Experimental results

| compound | unit cell, measured |
|---|---|
| Pr (Im-3m, β, bcc, phase stable above 798 C) | a = 4.13 Å |
| Ti3Cu4 (I4/mmm, Ti3Cu4 type) | a = 3.12 Å |
| Na4B10O17(H2O)7 (ezcurrite) | a = 8.598 Å, b = 9.57 Å, c = 6.576 Å |
| UAlRu (P-62m) | c = 4.029 Å |
| Mn2(OH)3Cl (P-3m1, α (CdI2 type, C6), metastable, disordered, variable OH/Cl composition) | a = 3.37 Å, c = 5.55 Å |
| Y6Ga3.33S14 (Ce6Al3.33S14 type) | a = 9.62 Å, c = 6.04 Å |
| Pb1.5U2O6F (Fd-3m, pyrochlore) | a = 11.1 Å |
| Ba6CuMn4O15 (R32) | a = 10.021 Å, c = 12.824 Å |
| LiCl (Fm-3m, rock salt) | a = 5.132 Å |
| PbTlAgAs2S5 (hatchite) | a = 9.37 Å, b = 7.84 Å, c = 8.06 Å |
| Ga3Pu2 (hexagonal) | a = 4.378 Å, c = 3.792 Å |
| Pr10O18 (monoclinic) | a = 6.7 Å, b = 19.3 Å, c = 15.5 Å |
| CdMoTeO6 (tetragonal) | c = 9.066 Å |
| PrIn3S6 (orthorhombic) | a = 3.99 Å, b = 11.78 Å, c = 21.26 Å |
| LiYb(SO4)2 (β, 298 K) | a = 12.588 Å, b = 9.063 Å, c = 9.13 Å |
| MnPd3 (I4/mmm, powder, long-period Cu3Au-type superlattice) | a = 3.87 Å |
| CaSO4(H2O)0.8 (P3121, hemihydrate, trigonal) | a = 6.968 Å, c = 6.41 Å |
| Ni(OH)2 (powder, β, commercial battery powder, possibly lightly doped, 298 K) | a = 3.108 Å |
| Mg4Si6O15(OH)2(H2O)6 (sepiolite) | a = 5.25 Å |
| Li0.22(NH3)0.64TiS2 (powder, 3R) | a = 3.423 Å, c = 26.75 Å |
| Tl4CdI6 (P4/mnc, Tl4HgBr6 type) | a = 9.222 Å, c = 9.603 Å |
| Ba8Al16Ge30 (Pm-3n, Na8Si46-type clathrate) | a = 10.835 Å |
| FeIn2S4 (Fd-3m, spinel) | a = 10.598 Å |
| Fe2C (monoclinic) | a = 2.794 Å, b = 2.794 Å, c = 4.36 Å |